| compound | elastic constant C66 [GPa], experimental |
|---|---|
| Al2SiO5 (andalusite) | 112.3 |
| Hf (P63/mmc, hcp, contains 4.1 mass% Zr, 573 K) | 44.3 |
| CaCO3 (aragonite) | 43 |
| Al2SiO5 (andalusite, 298 K) | 112 |
| BaTiO3 (tetragonal, 298 K) | 120 |
| BaSO4 (barite, 298 K) | 27.4 |
| Hf (P63/mmc, hcp, contains 4.1 mass% Zr, 298 K) | 52 |
| CdSe (constant electric field, 298 K) | 14.45 |
| CaSO4 (anhydrite) | 9.26 |
| KAlSi3O8 (microcline, 298 K) | 36 |
| Mg | 17 |
| S (α) | 4.37 |
| TiO2 (P42/mnm, rutile, 298 K) | 192 |
| NH4H2PO4 (tetragonal paraelectric, 293 K) | 6.1 |
| SiO2 (alpha quartz) | 40.5 |
| TeO2 (P41212, paratellurite) | 65.9 |